Task: give the experimental result for NaBeCaSi2O6F (at 589 nm, leucophane, greatest principal value).
Answer: refractive index 1.5979

Task: give the experimental result for C (Fd-3m, at 589.29 nm, diamond, natural diamond).
Answer: refractive index 2.4173

Q: What refractive index has been measured for ZnGeP2 (at 1060 nm, along c, 293 K)?
A: 3.28.

Task: give the experimental result for CaCO3 (at 2000 nm, hexagonal, along c, 298 K).
Answer: refractive index 1.4753

Q: What refractive index has been measured for Ba2TiSi2O8 (at 589 nm, fresnoite, along c)?
A: 1.765.

Task: give the experimental result for ZnSe (near band gap, long-wavelength side, 300 K).
Answer: refractive index 2.8

Task: give the experimental result for Ca3Si2O7(H2O)3 (at 589 nm, afwillite, middle principal value).
Answer: refractive index 1.617

Q: What refractive index has been measured for PbCrO4 (at 589 nm, crocoite, middle principal value)?
A: 2.37.

Q: What refractive index has been measured for YVO4 (at 632.8 nm, along c, 298 K)?
A: 2.2154.

Task: give the experimental result for RbI (at 300 nm, cubic).
Answer: refractive index 1.808

Task: give the experimental result for Cr2O3 (film, at 248 nm).
Answer: refractive index 1.863

Task: give the experimental result for Mn(OH)2 (P-3m1, at 589 nm, pyrochroite, in the basal plane).
Answer: refractive index 1.733

Q: What refractive index has been measured for Al2O3 (R-3c, at 589 nm, corundum, blue sapphire, in the basal plane)?
A: 1.772.

Q: What refractive index has been measured for Pb2Mn2Si2O9 (at 589 nm, kentrolite, middle principal value)?
A: 2.2.

Q: What refractive index has been measured for InP (at the band-gap energy)?
A: 3.45.

Q: What refractive index has been measured for InP (at the band gap energy)?
A: 3.41.

Task: give the experimental result for AgNO3 (at 589 nm, orthorhombic, greatest principal value).
Answer: refractive index 1.788

Q: What refractive index has been measured for Ag3AsS3 (at 633 nm, in the basal plane)?
A: 3.018.

Q: What refractive index has been measured for (MgCO3)3Mg(OH)2(H2O)3 (hydromagnesite, orthorhombic)?
A: 1.5.

Task: give the experimental result for Ag (at 58.4 nm).
Answer: refractive index 0.92

Q: What refractive index has been measured for MnO (Fm-3m, at 671 nm, manganosite, Li light)?
A: 2.16.

Q: What refractive index has been measured for Al (film, at 635.8 nm, evaporated in ultrahigh vacuum, unoxidized, 298 K)?
A: 1.51.

Q: What refractive index has been measured for Nb (at 551 nm)?
A: 2.93.

Q: What refractive index has been measured for SiO2 (amorphous, film, at 632.8 nm, photo-CVD at 100 C from silane and NO2, as deposited on Si, 298 K)?
A: 1.46.